Values from experiment

Experiment gives AgCl (298 K) a standard entropy of 23.4 cal/(mol K).
Experiments find that Ca2SiO4 (β, 298 K) has a standard entropy of 30.5 cal/(mol K).